{"formula": "P4S7 (290 K)", "source": "measured", "density [g/cm³]": 2.19}
{"formula": "Pt0.826Rh0.174 (composition converted from weight percent)", "source": "measured", "density [g/cm³]": 19.97}
{"formula": "Ba3As2 (288 K)", "source": "measured", "density [g/cm³]": 4.1}
{"formula": "ZnSO4(H2O)6 (monoclinic, 288 K)", "source": "measured", "density [g/cm³]": 2.072}
{"formula": "W3V5O20 (C2/m, monoclinic, R-Nb2O5 type, directly measured density)", "source": "measured", "density [g/cm³]": 5.18}
{"formula": "MgSO4(H2O)6 (C2/c, hexahydrite, monoclinic, calculated from measured cell)", "source": "measured", "density [g/cm³]": 1.745}
{"formula": "HgO (orthorhombic, 298 K)", "source": "measured", "density [g/cm³]": 11.14}
{"formula": "FeCr2S4 (Fd-3m, daubreeite, spinel type, 298 K)", "source": "measured", "density [g/cm³]": 3.866}